SnCl4 (relative to SnO2, liquid nitrogen temperature, for Sn) by measurement -> isomer shift 0.85 mm/s
Al85Ni10Eu5 (amorphous, relative to EuF3; melt-spun glassy ribbon, for Eu, 77.3 K) by measurement -> isomer shift -9.4 mm/s
SnMo6S8 (relative to BaSnO3, for Sn, 300 K) by measurement -> isomer shift 3.6 mm/s
FeNb0.4W0.6O4 (Fe2+ doublet, relative to Rh matrix, for Fe, 300 K) by measurement -> isomer shift 0.96 mm/s
Eu2PdSi3 (against SmF3 source, R2 site, for Eu, 2 K) by measurement -> isomer shift -10 mm/s
Eu0.5Y1.5PdSi3 (against SmF3 source, R2 site, for Eu, 2 K) by measurement -> isomer shift -9.1 mm/s
Mg0.676Fe0.521Al1.773Ti0.018O4 (Fd-3m, spinel, vs room-temperature alpha-iron; Fe3+, smaller-area doublet, for Fe, 220 K) by measurement -> isomer shift 0.37 mm/s
Fe2Nb3 (η, relative to α-Fe; component in hydrogen-free Nb-Fe alloy, for Fe, 298 K) by measurement -> isomer shift -0.22 mm/s